CuErSe2 (P-3, trigonal) by measurement -> unit cell a = 4.043 Å, c = 6.456 Å
MnZn2(OH)2SiO4 (hodgkinsonite) by measurement -> unit cell a = 11.76 Å, b = 5.31 Å, c = 8.17 Å
As2PbS4 (monoclinic) by measurement -> unit cell a = 58.498 Å, b = 7.81 Å, c = 83.47 Å
NH4In(BP2O8(OH)) (triclinic) by measurement -> unit cell a = 5.298 Å, b = 8.488 Å, c = 8.39 Å
HfIr (Pm-3m, CsCl type) by measurement -> unit cell a = 3.21 Å
Cu0.798Ti0.202 (Fm-3m, A1 (fcc), metastable extended solid solution, rapidly solidified) by measurement -> unit cell a = 3.703 Å
RbCuAlF6 (CsAgFeF6 type) by measurement -> unit cell a = 6.86 Å, b = 7.077 Å, c = 9.982 Å
Mn3SiO4(OH)2 (powder, norbergite type) by measurement -> unit cell a = 4.869 Å, b = 10.796 Å, c = 9.179 Å
Ba(Ca0.5Mo0.5)O3 ((NH4)3FeF6 type) by measurement -> unit cell a = 8.355 Å
NaHSO4 (β, metastable, 273 K) by measurement -> unit cell a = 8.759 Å, b = 7.5 Å, c = 5.147 Å
KU2(PO4)3 (R-3c, powder, NZP type (β), rhombohedral) by measurement -> unit cell a = 9.111 Å, c = 24.99 Å
Ca (Fm-3m, cubic, phase identified in plasma-sprayed ZrO2-CaO coating) by measurement -> unit cell a = 5.588 Å
Ce (hcp) by measurement -> unit cell a = 3.681 Å, c = 11.857 Å
Ag7SnP3S12 (monoclinic) by measurement -> unit cell a = 10.59 Å, b = 10.206 Å, c = 21.165 Å
Zn1.5Li0.4Ti1.1O3.8F0.2 (Fd-3m, spinel) by measurement -> unit cell a = 8.45 Å
CoSb (P63/mmc, NiAs type, composition may deviate from nominal) by measurement -> unit cell c = 5.19 Å